Measured properties

## OsAsTe (arsenopyrite type, 298 K)
Measured results
monoclinic angle β: 113.1 °

## CuO (monoclinic)
Measured results
monoclinic angle β: 99.54 °

## Gd5Ge2Si1.54Sn0.46 (powder, Gd5Si2Ge2 type, monoclinic, monoclinic angle is gamma, P112_1/a setting, unique axis c, 298 K)
Measured results
monoclinic angle β: 92.72 °

## Ca5Si2O7(CO3)2 (tilleyite)
Measured results
monoclinic angle β: 105.17 °

## MnBr2(H2O)4 (cis, monoclinic)
Measured results
monoclinic angle β: 99.43 °

## Yb5S7 (monoclinic)
Measured results
monoclinic angle β: 104 °

## Cr2F5 (monoclinic, 298 K)
Measured results
monoclinic angle β: 124.25 °

## Ca2Mg(AsO4)2(H2O)2 (wendwilsonite)
Measured results
monoclinic angle β: 107.4 °